## P (violet)
Experimental results
melting point: 592.5 °C